Values from experiment

| formula | elastic constant C11 [GPa], measured |
|---|---|
| HfN (Fm-3m, rock salt) | 679 |
| Cu (cubic, 298 K) | 168.4 |
| Ni (low reliability, 80 K) | 260.1 |
| Fe (300 K) | 234 |
| BN (P63/mmc, hexagonal, highly oriented pyrolytic) | 830 |
| Al2O3 (trigonal, adiabatic, 298 K) | 497 |
| Bi12GeO20 (constant electric field) | 128 |
| Si (lightly doped, 300 K) | 165.6 |
| InAs | 86.5 |
| La3Ga5SiO14 (P321, langasite, 1224 K) | 172.5 |
| Y3Fe5O12 (adiabatic, 298 K) | 269 |
| CaMoO4 (tetragonal, 298 K) | 145 |
| Au (Fm-3m, fcc, 298 K) | 186 |
| Ca3Al2Si3O12 (grossular garnet, 1000 K) | 292.7 |
| CaF2 (cubic, 298 K) | 164.4 |
| H2O (P63/mmc, ice Ih, adiabatic, 257 K) | 13.93 |